| compound | refractive index, measured |
|---|---|
| Mg3B2(OH)6(PO4)2(H2O)6 (at 589 nm, lueneburgite, least principal value) | 1.52 |
| SiC (hexagonal, 300 K) | 2.63 |
| Ca2Mn2(OH)4B4O7(OH)2 (at 589 nm, roweite, least principal value) | 1.648 |
| BiVO4 (at 589 nm, pucherite, least principal value) | 2.41 |
| Ti (at 10000 nm, bulk sample) | 9.01 |
| ZnCO3 (at 589 nm, along c) | 1.621 |
| Al2O3 (film, average over film preparations) | 1.62 |
| (NH4)2Fe(SO4)2(H2O)6 (at 589 nm, greatest principal value) | 1.4989 |
| Pb (film, at 1500 nm, 78 K) | 0.595 |
| NaCl (at 632 nm, 298 K) | 1.5 |
| NaCa2Mg5Si7AlO22F2 (at 589 nm, fluor-edenite, monoclinic amphibole, greatest principal value) | 1.624 |
| K2Fe(SO4)2(H2O)6 (at 434 nm, greatest principal value) | 1.5071 |
| Sm(NO3)3(H2O)6 (at 589 nm, greatest principal value) | 1.562 |
| (NH4)3Sc(SO4)3 (at 589 nm, monoclinic, least principal value) | 1.534 |
| Be3Al2Si6O18 (at 589 nm, beryl, flux-grown synthetic emerald, in the basal plane) | 1.566 |
| TiO2 (P42/mnm, at 486.1 nm, rutile, along c) | 3.0631 |
| LiNb0.19Ta0.81O3 (at 632.8 nm, along c, 293 K) | 2.1888 |
| NH4Fe(SO4)2(H2O)12 (at 589 nm, cubic, 298 K) | 1.4854 |
| GaN (hexagonal, at the band-gap energy) | 2.67 |
| ZrO2 (amorphous, film, deposited at room temperature, approximate) | 1.67 |
| Al2O3 (film, at 550 nm, reactive low voltage ion plated, arc current 40 A, O2 pressure 20e-4 mbar) | 1.66 |
| NaAl11O17 (at 589 nm, β-alumina, along c) | 1.635 |
| CaF2 (Fm-3m, at 768.19 nm, fluorite, synthetic crystal) | 1.4309 |
| NH4La(SO4)2 (least principal value) | 1.655 |
| Gd2O3 (film, at 550 nm) | 1.8 |
| MnCl2(H2O)2 (C2/m, at 589 nm, greatest principal value) | 1.664 |
| SrSiO3 (at 589 nm, hexagonal Sr3Si3O9, in the basal plane) | 1.599 |
| Be3Al2Si6O18 (at 480 nm, beryl, colourless, along c, 293 K) | 1.5754 |
| Na2Cr2O7(H2O)2 (at 589 nm, least principal value, 298 K) | 1.661 |
| BeAlSiO4(OH) (at 589 nm, euclase, greatest principal value) | 1.67 |
| Si3N4 (at 589 nm, β, depends strongly on additives or impurities, greatest principal value) | 2.11 |
| HIO3 (at 633 nm, α, along b) | 1.96 |